Reported measurements

Measurements on W (heat of vaporisation to atoms) yield a cohesive energy of 8.8 eV per atom.
By experiment, one obtains for Sb (trigonal) a cohesive energy of 2.7 eV per atom.
Measurements on PbBr2 yield a cohesive energy of 2.4 eV per atom.
Measurements on Au (heat of condensation) yield a cohesive energy of 3.9 eV per atom.
By experiment, one obtains for GaAs (F-43m, zincblende) a cohesive energy of 3.3 eV per atom.
Measurements on In (heat of sublimation) yield a cohesive energy of 2.5 eV per atom.
Measurements on Rb (sublimation energy) yield a cohesive energy of 0.82 eV per atom.
Measurements on Zr (enthalpy of sublimation) yield a cohesive energy of 6.1 eV per atom.
Measurements on S (heat of sublimation at 298 K, 298 K) yield a cohesive energy of 2.9 eV per atom.
Measurements on Sn yield a cohesive energy of 3.1 eV per atom.
Measurements on WS2 yield a cohesive energy of 5.8 eV per atom.
Measurements on NaCl (Fm-3m, sodium chloride structure) yield a cohesive energy of 3.2 eV per atom.